Measured properties

Cs2NbCl5 by measurement -> melting point 762 °C
PbS (maximum melting composition, 0.03 mol % excess Pb, 0.1 atm) by measurement -> melting point 1127 °C
Pt0.908Ru0.092 (solidus temperature) by measurement -> melting point 1775 °C
SrEr2S4 (orthorhombic) by measurement -> melting point 1891 °C
Cs2O3 (cubic) by measurement -> melting point 400 °C
CaBr2(H2O)4 by measurement -> melting point 110 °C
PbCrO4 (with evolution of oxygen) by measurement -> melting point 844 °C
SbH3 by measurement -> melting point -92 °C
BeO (bromellite) by measurement -> melting point 2530 °C
DyI3 by measurement -> melting point 955 °C
Yb (approximate) by measurement -> melting point 815 °C
RbBr by measurement -> melting point 683 °C
Tl4SnSe3 by measurement -> melting point 433 °C
Mg (P63/mmc, hcp, freezing point) by measurement -> melting point 651 °C
CsClO3 (hexagonal) by measurement -> melting point 342 °C
NbF5 (monoclinic) by measurement -> melting point 79 °C
Pt2Si by measurement -> melting point 1099 °C